Experimental results

When Mn (γ (face-centred tetragonal), collinear, extrapolated from quenched Mn-Cu alloys) is measured, the magnetic order is antiferromagnetic.
When Fe0.28TaS2 is measured, the magnetic order is ferromagnetic.
Researchers measured Mn54.5Ga45.5 (P4/mmm, L1_0) and found that its magnetic order is ferromagnetic.
Researchers measured Mn0.9911Ru0.0089 (polycrystal, α-Mn) and found that its magnetic order is antiferromagnetic.
Researchers measured Fe (bcc, ferrite, very dilute C in alpha-Fe) and found that its magnetic order is ferromagnetic.
Researchers measured LaOFeAs (undoped, magnetic cell doubled along c) and found that its magnetic order is antiferromagnetic.
Researchers measured HoGa2 and found that its magnetic order is antiferromagnetic.
Researchers measured Ba2CoTeO6 (hexagonal perovskite) and found that its magnetic order is antiferromagnetic.
When YbRh2Si2 (I4/mmm, CeCu2Si2 type, inferred from susceptibility and specific heat, not confirmed by neutrons) is measured, the magnetic order is antiferromagnetic.
When PrFeSi2 is measured, the magnetic order is ferromagnetic.
Researchers measured BaCoF4 (BaMnF4 type) and found that its magnetic order is antiferromagnetic.
Researchers measured Pd3Mn2 and found that its magnetic order is antiferromagnetic.